Reported measurements

| formula | refractive index, experimental |
|---|---|
| K2Mg(SO4)2(H2O)4 (at 589 nm, leonite, rounded) | 1.5 |
| ZnGa2O4 (at 600 nm, spinel) | 1.9 |
| RbHSO4 (at 589 nm, only one index listed) | 1.5 |
| CaPd(CN)4(H2O)5 (at 541 nm, orthorhombic, greatest principal value) | 1.6 |
| Na2SiO3(H2O)5 (at 589 nm, least principal value) | 1.4 |
| BaTiO3 (at 550 nm, along c) | 2.4 |
| Na4Bi(SO4)3Cl (at 589 nm, in the basal plane) | 1.6 |
| CaFeSi2O6 (C2/c, at 589 nm, hedenbergite, synthetic end-member, least principal value) | 1.7 |
| KMnF3 (at 435.8 nm, cubic, 298 K) | 1.5 |
| (NH4)2Ni(SO4)2(H2O)6 (at 589 nm, monoclinic, greatest principal value) | 1.5 |
| Na4CaAl12(PO4)8(OH)18(H2O)6 (at 589 nm, wardite, natural crystal, Fairfield, in the basal plane) | 1.6 |
| Na4CaSi3O9 (isotropic, white or unspecified visible light) | 1.6 |
| NaCl (at 1179 nm) | 1.5 |
| BaSi2O5 (at 589 nm, greatest principal value) | 1.6 |
| Tl3AsSe3 (at 3390 nm, light polarised perpendicular to [100]) | 3.1 |
| CaB2Si2O8 (at 589 nm, danburite, middle principal value) | 1.6 |
| CaMg0.91Fe0.09Si2O6 (C2/c, at 589 nm, diopside, minor Al2O3, Fe2O3 and excess MgSiO3/FeSiO3 neglected in composition; averaged over similar samples, greatest principal value) | 1.7 |
| FeO(OH) (at 589 nm, lepidocrocite, least principal value) | 1.9 |
| PbSO4 (Pnma, at 589 nm, anglesite, mean of the principal indices) | 1.9 |
| NaAlAsO4F (C2/c, at 589 nm, durangite, least principal value) | 1.6 |
| MgCO3(H2O)3 (at 589 nm, middle principal value) | 1.5 |
| K2CaU6O20(H2O)9 (at 589 nm, rameauite, greatest principal value) | 2 |
| CaFeSiO4 (Pnma, at 589 nm, kirschsteinite, greatest principal value) | 1.7 |
| Bi12GeO20 (I23, sillenite) | 2.5 |
| CaAl2Si4O12(H2O)4 (at 589 nm, laumontite, greatest principal value) | 1.5 |
| CaSO4(H2O)2 (C2/c, at 589 nm, gypsum, greatest principal value, 292 K) | 1.5 |
| ZnCl2 (at 589 nm, along c, 298 K) | 1.7 |
| Rb2Mg(SO4)2(H2O)6 (at 486.1 nm, monoclinic Tutton's salt, greatest principal value) | 1.5 |
| GaAs (at 3000 nm, 300 K) | 3.3 |
| ZnTe (film, near-IR) | 2.7 |
| SiO2 (amorphous, at 1083 nm, fused silica, 300 K) | 1.4 |
| AlP (F-43m, at 500 nm, zincblende) | 3 |